Reported measurements

KI (cubic, temperature range uncertain) by measurement -> linear thermal expansion coefficient 37.8 10⁻⁶/K
W (100 K) by measurement -> linear thermal expansion coefficient 2.6 10⁻⁶/K
Ba(PO3)2 (amorphous) by measurement -> linear thermal expansion coefficient 14.2 10⁻⁶/K
Cu2O by measurement -> linear thermal expansion coefficient 0.3 10⁻⁶/K
AlN (ceramic, typical substrate value) by measurement -> linear thermal expansion coefficient 4.1 10⁻⁶/K
Sc2(WO4)3 (powder, orthorhombic, intrinsic linear average from cell volume, 10 to 450 K) by measurement -> linear thermal expansion coefficient -2.2 10⁻⁶/K
Be3Al2Si6O18 (along c, 298 to 1273 K) by measurement -> linear thermal expansion coefficient -2.9 10⁻⁶/K
Pt0.678Rh0.322 (273 to 1773 K) by measurement -> linear thermal expansion coefficient 11.21 10⁻⁶/K
LiNbO3 (mean linear coefficient, 273 to 673 K) by measurement -> linear thermal expansion coefficient 10 10⁻⁶/K
Th0.9Nd0.1O1.95 (Fm-3m, fluorite, 293 to 1473 K) by measurement -> linear thermal expansion coefficient 9.4 10⁻⁶/K
LaFe10.488Mn0.912Al1.6 (Fm-3c, polycrystal, NaZn13 type, 5 to 125 K) by measurement -> linear thermal expansion coefficient -4.62 10⁻⁶/K
KAlSi2O6 (leucite, cubic, 878 to 1093 K) by measurement -> linear thermal expansion coefficient 21 10⁻⁶/K